Measured properties

## C (diamond)
Measured results
heat capacity: 6.081 J/(mol K)

## Co
Measured results
heat capacity: 23.5 J/(mol K)

## Fe3O4 (293 K)
Measured results
heat capacity: 148 J/(mol K)

## Eu2(SO4)3(H2O)8 (monoclinic, 298.15 K)
Measured results
heat capacity: 612.2 J/(mol K)

## FeAsS (arsenopyrite, mean over 0-100 C, 273 to 373 K)
Measured results
heat capacity: 70.17 J/(mol K)

## Ba0.8Pb0.12Ca0.08TiO3 (ceramic)
Measured results
heat capacity: 117 J/(mol K)

## Li (given as Cv, 298 K)
Measured results
heat capacity: 24.2 J/(mol K)

## Al (solid)
Measured results
heat capacity: 24.7 J/(mol K)

## Na (mean over range, 273 to 373 K)
Measured results
heat capacity: 28.21 J/(mol K)

## AlN (P63mc, ceramic, wurtzite)
Measured results
heat capacity: 30.8 J/(mol K)

## Al (273 K)
Measured results
heat capacity: 23.6 J/(mol K)

## MgCl2(H2O)6 (295.8 K)
Measured results
heat capacity: 314.4 J/(mol K)

## SiO2 (amorphous, vitreous, type I, water-free, 298 K)
Measured results
heat capacity: 44.5 J/(mol K)

## Rb2U4O13 (slightly extrapolated from fit to enthalpy increments above 298 K, 298.15 K)
Measured results
heat capacity: 420 J/(mol K)

## ZnS (α (hexagonal))
Measured results
heat capacity: 46.02 J/(mol K)

## As2O5 (298.15 K)
Measured results
heat capacity: 115.9 J/(mol K)

## C (Fd-3m, diamond)
Measured results
heat capacity: 5.89 J/(mol K)

## Rb (300 K)
Measured results
heat capacity: 30 J/(mol K)

## Y (298 K)
Measured results
heat capacity: 26.4 J/(mol K)

## Al (99.4% purity)
Measured results
heat capacity: 25.9 J/(mol K)

## TlSe (α, 298.15 K)
Measured results
heat capacity: 50.1 J/(mol K)

## Sm2O3 (cubic C-type, 298.15 K)
Measured results
heat capacity: 115.8 J/(mol K)

## Cs2U4O12 (slightly extrapolated from fit to enthalpy increments above 298 K, 298.15 K)
Measured results
heat capacity: 423 J/(mol K)

## Cu (mean over range, 293 to 373 K)
Measured results
heat capacity: 24.9 J/(mol K)

## ZrO2 (ceramic, 293 K)
Measured results
heat capacity: 56.7 J/(mol K)

## Mg (hcp, 298 K)
Measured results
heat capacity: 25.4 J/(mol K)

## Ca3Al2(SiO4)3 (grossular garnet, 300 K)
Measured results
heat capacity: 332 J/(mol K)

## B (rhombohedral)
Measured results
heat capacity: 11.1 J/(mol K)

## Dy (298 K)
Measured results
heat capacity: 28.11 J/(mol K)

## CaCO3 (298 K)
Measured results
heat capacity: 80.6 J/(mol K)

## Pr (mean over 0-100 C, 273 to 373 K)
Measured results
heat capacity: 26.8 J/(mol K)

## ZrN (Fm-3m, rock salt)
Measured results
heat capacity: 39.6 J/(mol K)